Laboratory data

| compound | Curie temperature [K], experimental |
|---|---|
| Fe2.4Cr0.6Se4 | 330 |
| Ba2Co2Fe28O46 (X-type hexaferrite) | 740 |
| GdRh3B2 | 93 |
| UCu3.5Fe1.5Al7 (polycrystal) | 32 |
| Mn4N | 756 |
| Nd0.5Sr0.3Na0.2MnO3 | 299 |
| Cr2Ge2Te6 (bulk) | 68 |
| Ho (hexagonal, approximate) | 20 |